Laboratory data

Experiments find that MnO (Fm-3m, rocksalt, cation-deficient; tracer diffusivity proportional to nonstoichiometry, for Mn) has a vacancy migration energy of 1.7 eV.
Experiment gives CsCl (β, for Cs, 553 to 733 K) a vacancy migration energy of 0.6 eV.